Laboratory data

TbZn2 (Imma) was studied experimentally, and its Néel temperature equals 75 K. LaCaFeO4 was studied experimentally, and its Néel temperature equals 373 K. Cr3Se4 was studied experimentally, and its Néel temperature equals 82 K. As measured, ErRhSi (Pnma, TiNiSi type) is found to have a Néel temperature of 12 K. As measured, PrBa2Cu2.7Zn0.3O7 (powder, Pr sublattice ordering) is found to have a Néel temperature of 17 K. La2CuO4 (orthorhombic, approximate, three-dimensional order) was studied experimentally, and its Néel temperature equals 295 K. NiAs2O4 was studied experimentally, and its Néel temperature equals 53.5 K. As measured, K2Fe(Cl0.7Br0.3)5(H2O) (zero applied field) is found to have a Néel temperature of 15.2 K. SrYCrO4 (Pccn, canted antiferromagnet) was studied experimentally, and its Néel temperature equals 170 K. As measured, GdCu2In (Fm-3m, L2_1 (Heusler)) is found to have a Néel temperature of 12 K. As measured, UPt3 (P-3m1, hexagonal, approximate; dynamical order, not seen in specific heat or susceptibility) is found to have a Néel temperature of 5 K. GdNi2B2C (approximate) was studied experimentally, and its Néel temperature equals 20 K. As measured, NaMnCl3 (R-3, trigonal) is found to have a Néel temperature of 6.5 K. As measured, Dy (upper limit of helical antiferromagnetic range) is found to have a Néel temperature of 180 K. Cr2O3 (approximate, transition poorly defined) was studied experimentally, and its Néel temperature equals 310 K. As measured, TbRu2Si2 is found to have a Néel temperature of 55 K. As measured, Cs2MnCl4(H2O)2 (P-1) is found to have a Néel temperature of 1.81 K. As measured, Cr2O3 (R-3c, corundum) is found to have a Néel temperature of 305 K. Yb2Ir2O7 (Fd-3m, pyrochlore, onset of long-range all-in/all-out Ir order) was studied experimentally, and its Néel temperature equals 130 K. DyPdSn was studied experimentally, and its Néel temperature equals 11.4 K. As measured, MnTe (hexagonal) is found to have a Néel temperature of 310 K. DyCrO3 (ordering of Dy moments) was studied experimentally, and its Néel temperature equals 2 K. As measured, MnPd2 is found to have a Néel temperature of 415 K. NdMn2Si2 was studied experimentally, and its Néel temperature equals 365 K.